Experimental results

By experiment, one obtains for Au (atomisation enthalpy at 298 K, from standard state, 298 K) a cohesive energy of 369 kJ/mol.
Measurements on Sc (atomisation enthalpy at 25 C, 298 K) yield a cohesive energy of 378 kJ/mol.
By experiment, one obtains for Ni (enthalpy of atomization at 298 K, 298 K) a cohesive energy of 431 kJ/mol.
Measurements on Cs (atomisation enthalpy at 298 K, 298 K) yield a cohesive energy of 76 kJ/mol.
By experiment, one obtains for Nb (standard atomisation enthalpy) a cohesive energy of 724 kJ/mol.
Measurements on S (standard enthalpy of atomisation, 298 K) yield a cohesive energy of 277 kJ/mol.
By experiment, one obtains for Mg (enthalpy of atomization) a cohesive energy of 147 kJ/mol.
Measurements on Pb (enthalpy of atomisation) yield a cohesive energy of 195 kJ/mol.